According to lab measurements, Ge (for Tl, 1073 to 1203 K) has an activation energy of diffusion of 328.2 kJ/mol. According to lab measurements, Hf (α, sample contains 2.1% Zr, for Hf, in the basal plane, 1493 to 1883 K) has an activation energy of diffusion of 348.3 kJ/mol. According to lab measurements, Ag (volume diffusion, for Ag) has an activation energy of diffusion of 190 kJ/mol. According to lab measurements, W (chemical diffusion, for N, 1273 to 2073 K) has an activation energy of diffusion of 150.4 kJ/mol. According to lab measurements, Ti0.957Fe0.043 (for Fe, 1123 to 1523 K) has an activation energy of diffusion of 165.8 kJ/mol. According to lab measurements, Fe (Im-3m, α, interstitial diffusion, for C) has an activation energy of diffusion of 80 kJ/mol. According to lab measurements, Ni (for W) has an activation energy of diffusion of 299 kJ/mol. According to lab measurements, Er (for Er, along c, 1475 to 1684 K) has an activation energy of diffusion of 301 kJ/mol. In the laboratory, Co0.25Ni0.75 (intrinsic diffusion in concentration gradient, for Ni, 1263 to 1423 K) shows an activation energy of diffusion of 256 kJ/mol. According to lab measurements, Al2O3 (α, Y-doped, lattice diffusion, for O) has an activation energy of diffusion of 590 kJ/mol. According to lab measurements, Ag (for Ge) has an activation energy of diffusion of 153 kJ/mol. In the laboratory, Si (Fd-3m, diamond cubic, self-diffusion, for Si, 1200 to 1650 K) shows an activation energy of diffusion of 483 kJ/mol.